Measured properties

LaSi10 (high-pressure synthesised phase) | experimental | superconducting temperature 6.4 K
Re0.76V0.24 (P42/mnm, D8b) | experimental | superconducting temperature 4.52 K
HgBa2CaCu2O6 (film, approximate, highest for sputtered film after oxygenation anneal, oxygen excess (6+delta)) | experimental | superconducting temperature 120 K
YBa2Cu3O7 (film, on Si with double oxide buffer layer) | experimental | superconducting temperature 87 K